| Crystal | E_g (eV) |
|---|---|
| ThNiAsN | 0 |
| Th3P4 | 0.43 |